Laboratory data

Fe0.95Ni0.05 (kamacite, against metallic Fe; approximate composition, for Fe, 298 K) | lab-measured | isomer shift 0.02 mm/s
Ni (dilute Au impurity in host, extrapolated to zero Au content, relative to Au metal, for Au, 4.2 K) | lab-measured | isomer shift 5.4 mm/s
Fe2O3 (R-3c, hematite, relative to iron foil; weathering product on pyrite, for Fe) | lab-measured | isomer shift 0.37 mm/s
Er0.5Mo6Se8 (against Ho0.4Y0.6H2 source, for Er, 4.24 K) | lab-measured | isomer shift -0.15 mm/s
CaFe3Ti4O12 (polycrystal, perovskite, relative to iron metal; square planar Fe2+ site, for Fe) | lab-measured | isomer shift 1 mm/s
KAl3Si3O10(OH)2 (muscovite, relative to Fe metal; Fe2+ impurity, first doublet, typical value, for Fe, 298 K) | lab-measured | isomer shift 1.1 mm/s
Fe2TiO5 (relative to alpha-Fe, for Fe) | lab-measured | isomer shift 0.39 mm/s
KSb4F13 (relative to InSb, for Sb) | lab-measured | isomer shift -5.8 mm/s